Laboratory data

composition, source, thermal conductivity [W/(m K)]
"Ag (Fm-3m, fcc)", experimental, 430
"Yb2Zr2O7 (Fm-3m, ceramic, fluorite, corrected for 2-5% porosity, 293 K)", experimental, 2
U (1073 K), experimental, 46
"Ce (polycrystal, 80 K)", experimental, 5.2
Mo (373 K), experimental, 134
"Sn (white tin (tetragonal), 298 K)", experimental, 66
Cu (500 K), experimental, 385
"S (yellow sulfur, 293 K)", experimental, 0.26
"Mg1.96Fe0.04SiO4 (polycrystal, olivine, 298 K)", experimental, 5.1
"ZrB2 (ceramic, hexagonal, 298 K)", experimental, 56
Cr3C2 (298 K), experimental, 19
Ag (>99% purity), experimental, 418